Values from experiment

formula, source, cohesive energy [kJ/mol]
"Nb (atomization enthalpy at 298 K, 298 K)", lab-measured, 721.3
"Cs (bcc, standard enthalpy of atomization, 298 K)", lab-measured, 76
"Rb (atomisation enthalpy at 298 K, 298 K)", lab-measured, 80.9
"Re (P63/mmc, hcp, sublimation enthalpy at 298 K, 298 K)", lab-measured, 769.9
"Kr (solid, sublimation enthalpy to atoms)", lab-measured, 10.68
"Yb (fcc, heat of sublimation, 298 K)", lab-measured, 152.6
"Fe (sublimation enthalpy at 293 K, not 0 K, 293 K)", lab-measured, 415
"K (heat of atomization at 298 K, 298 K)", lab-measured, 90